## Sb (amorphous)
Measured results
band gap: 0.1 eV

## SiC (F-43m, 3C (zinc blende), exciton energy gap, exciton binding energy not added, 4.2 K)
Measured results
band gap: 2.39 eV

## CdS (direct)
Measured results
band gap: 2.58 eV

## AlAs (F-43m, zincblende, indirect, 0 K)
Measured results
band gap: 2.25 eV

## WO3
Measured results
band gap: 2.62 eV

## KCl
Measured results
band gap: 9.0 eV

## PuS
Measured results
band gap: 0.24 eV

## Lu2O3 (amorphous, film, photoconductivity, 298 K)
Measured results
band gap: 5.8 eV

## SiC (F-43m, 3C, conduction band minimum at X, 2 K)
Measured results
band gap: 2.39 eV

## Zn0.62Ni0.38O (film, atomic layer deposited, approximate composition)
Measured results
band gap: 3.06 eV

## ZnSc2S4 (Fd-3m, spinel)
Measured results
band gap: 2.1 eV

## ZnTe (F-43m, zincblende, Cu-doped)
Measured results
band gap: 2.25 eV